Laboratory data

[measured] CdSiAs2 (photoconductivity): temperature slope of the gap = -0.23 meV/K
[measured] Ge (linear, around room temperature, 300 K): temperature slope of the gap = -0.37 meV/K
[measured] Ge (linear fit): temperature slope of the gap = -0.39 meV/K
[measured] CdO (shift of absorption edge at 10^4 cm-1, optical absorption, 103 to 373 K): temperature slope of the gap = -0.6 meV/K
[measured] WO3 (c-polarised light, range spans several phases, along c, 273 to 973 K): temperature slope of the gap = -0.65 meV/K
[measured] Si (Fd-3m, diamond): temperature slope of the gap = -0.23 meV/K
[measured] Ag2O (cubic): temperature slope of the gap = -2 meV/K
[measured] PbSe (direct gap, 150 to 700 K): temperature slope of the gap = 0.44 meV/K
[measured] GaAs (cubic): temperature slope of the gap = -0.5 meV/K
[measured] B (film, optical edge shift, layer made from B2H6, photoconductivity spectral edge, 297 to 541 K): temperature slope of the gap = -0.35 meV/K
[measured] PbTe (p-n junction photovoltaic spectrum, 40 to 300 K): temperature slope of the gap = 0.475 meV/K
[measured] Cu2Te (hexagonal): temperature slope of the gap = -0.3 meV/K